compound & method & band gap [eV] \\
\hline
MoO3 (molybdite, approximate, O 2p to Mo d) & experiment & 3.2 \\
GaN (film, from PL peak at 362.1 nm, epitaxial on sapphire, photoluminescence) & experiment & 3.42 \\
CdS (P63mc, wurtzite, conduction minimum at Gamma) & experiment & 2.42 \\
RbWTaO6 (powder) & experiment & 3.8 \\